Measured properties

Experiments find that Mn4N (298 K) has a formation enthalpy of -31 kcal/mol. Experiment gives Ca3P2 (298 K) a formation enthalpy of -120 kcal/mol. Experiments find that HfO2 (298.15 K) has a formation enthalpy of -274 kcal/mol. Experiments find that PbS2O3 (298 K) has a formation enthalpy of -150 kcal/mol. Experiment gives CeTe (298 K) a formation enthalpy of -72 kcal/mol. Experiment gives GdCl3 (298 K) a formation enthalpy of -246 kcal/mol. Experiment gives CdI2 (SOL-A, 298 K) a formation enthalpy of -49 kcal/mol. Experiments find that H3PO3 has a formation enthalpy of -228 kcal/mol. Experiment gives SnBr4 (I, 298 K) a formation enthalpy of -97 kcal/mol. Experiments find that PuOCl (298 K) has a formation enthalpy of -223 kcal/mol. Experiment gives Ca3Al2O6(CaCO3)3(H2O)30 (298 K) a formation enthalpy of -3880 kcal/mol. Experiments find that WO3 (298 K) has a formation enthalpy of -201 kcal/mol. Experiments find that K2CrCl4 has a formation enthalpy of -304 kcal/mol. Experiment gives H3BO3 a formation enthalpy of -261 kcal/mol. Experiments find that CaS (298 K) has a formation enthalpy of -115 kcal/mol. Experiment gives EuO a formation enthalpy of -141 kcal/mol.